Experimental results

compound, source, resistivity [μΩ cm]
"Ga (along b, 293 K)", measured, 17
"Bi (bulk metal, 273 K)", measured, 100
"Cu (bulk value, 293 K)", measured, 1.7
"Eu (ideal, residual resistivity subtracted, 273 K)", measured, 86
"Ag (average over an unstated temperature range, not a room-temperature value)", measured, 0.97
Ta (75 K), measured, 2.3
Na0.9WO3 (298 K), measured, 5.6
"Bi2Ru2O7 (Fd-3m, pyrochlore, nominal, oxygen content 7-x, 300 K)", measured, 700
"Ni (polycrystal, 99.87% purity, 1273 K)", measured, 50
"Cu0.983Au0.017 (alloy, composition converted from wt%, 400 K)", measured, 3.3
Na0.02Pb0.98 (473 K), measured, 46
"Ir (printed as conductivity, 273 K)", measured, 5